Laboratory data

Al (Fm-3m, fcc) by measurement -> Young's modulus 77.4 GPa
UN by measurement -> Young's modulus 242 GPa
Cu (polycrystal, hard-worked electrolytic tough pitch, 99.90+% Cu) by measurement -> Young's modulus 110 GPa
Mg (polycrystal, hot-extruded, 0.05% porosity) by measurement -> Young's modulus 43 GPa
ZrSiO4 (I41/amd, ceramic, zircon, sintered product) by measurement -> Young's modulus 226 GPa
Cu (typical value) by measurement -> Young's modulus 120 GPa
Nb4AlC3 (413 MAX phase, in the basal plane) by measurement -> Young's modulus 365 GPa
BeO (ceramic) by measurement -> Young's modulus 315 GPa
Al2O3 (ceramic, rough typical value) by measurement -> Young's modulus 400 GPa
ZrB2 (bulk) by measurement -> Young's modulus 441 GPa
B4C (293 K) by measurement -> Young's modulus 448 GPa
W (polycrystal) by measurement -> Young's modulus 397 GPa
Ni (polycrystal, commercial purity Nickel 200, annealed, 294 K) by measurement -> Young's modulus 207 GPa
C (Fd-3m, diamond, natural diamond, 293 K) by measurement -> Young's modulus 1140 GPa
AlN (298 K) by measurement -> Young's modulus 308 GPa
Cd (hexagonal) by measurement -> Young's modulus 64 GPa
C (Fd-3m, diamond, 298 K) by measurement -> Young's modulus 1039 GPa
Al2O3 (ruby, Cr-doped laser rod material) by measurement -> Young's modulus 352 GPa
W (fibre or wire, along its axis) by measurement -> Young's modulus 400 GPa
W by measurement -> Young's modulus 407.27 GPa
Al2O3 (R-3c, sapphire, 60 mN load) by measurement -> Young's modulus 416 GPa
Ti3AlC2 (polycrystal, coarse-grained) by measurement -> Young's modulus 301 GPa
Au (polycrystal, fine bonding wire, from stress-strain curve, 473 K) by measurement -> Young's modulus 58.7 GPa
Pu by measurement -> Young's modulus 100 GPa
Cu (polycrystal, electrodeposited, acid sulfate bath without additives, coarse columnar) by measurement -> Young's modulus 98.067 GPa
Mg (polycrystal, hcp) by measurement -> Young's modulus 44.3 GPa
Ti (polycrystal, texture-free, annealed, unalloyed, 298 K) by measurement -> Young's modulus 111.8 GPa
Mo (polycrystal, annealed drawn wire, 0.5-1.0 mm diameter) by measurement -> Young's modulus 313.81 GPa
SiC (P63mc, 4H, along [10-10]) by measurement -> Young's modulus 493 GPa
Sc (P63/mmc, close-packed hexagonal) by measurement -> Young's modulus 79.3 GPa
Ni (298 K) by measurement -> Young's modulus 225.55 GPa
Si3N4 (ceramic) by measurement -> Young's modulus 296 GPa